Reported measurements

[lab-measured] ZnS (film, at 500 nm): refractive index = 2.3
[lab-measured] SiO2 (at 589 nm, quartz, mean of ordinary and extraordinary indices): refractive index = 1.547
[lab-measured] BiAsO4 (I41/a, at 589 nm, tetrarooseveltite, scheelite type, mean index): refractive index = 2.2
[lab-measured] CdSe (at 1060 nm, along c, 293 K): refractive index = 2.56
[lab-measured] Mn3AsO4(OH)4 (Pnma, at 589 nm, flinkite, middle principal value): refractive index = 1.801
[lab-measured] (NH4)2Ni(SO4)2(H2O)6 (at 589 nm, Tutton's salt, least principal value): refractive index = 1.4949
[lab-measured] AgBr (at 9930 nm, cubic): refractive index = 2.167
[lab-measured] Ag2S2O6(H2O)2 (at 656 nm, orthorhombic, least principal value): refractive index = 1.6272